[experimental] Na3AlF6 (cryolite, 298 K): formation enthalpy = -3284 kJ/mol